| compound | Debye temperature [K], measured |
|---|---|
| N2 (solid, low temperature, not extrapolated to 0 K) | 68 |
| H2 (solid, para-hydrogen, for T near half the Debye temperature, calorimetric) | 115 |
| K0.30MoO3 (blue bronze, calorimetric) | 320 |
| Pt (fitted from about one third of Debye temperature up to it, resistivity) | 240 |
| Os (calorimetric) | 467 |
| EuF3 (from temperature dependence of Mössbauer spectra, 10-295 K) | 283 |
| ZrRh3 (calorimetric) | 436 |
| Mo (limit as T approaches 0 K) | 450 |
| Ag (calorimetric) | 227 |
| Bi2Te3 | 164 |
| Ba8Au4.10Si41.90 (type-I clathrate, calorimetric) | 412 |
| RbBr | 149 |
| Ir (fcc, calorimetric, 0 K) | 425 |
| Na (low-temperature limit; sample may be partly transformed from bcc to hcp, calorimetric) | 158 |
| KBr (calorimetric, 79 to 417 K) | 177 |
| Bi (trigonal) | 119 |